Measured properties

In the laboratory, Li2SO4(H2O) (monoclinic, point group 2) shows a piezoelectric coefficient d23 of 1.7 pC/N. In the laboratory, Li2SO4(H2O) (monoclinic, class 2, 298 K) shows a piezoelectric coefficient d23 of 1.7 pC/N. In the laboratory, Li2SO4(H2O) shows a piezoelectric coefficient d23 of -1.83 pC/N.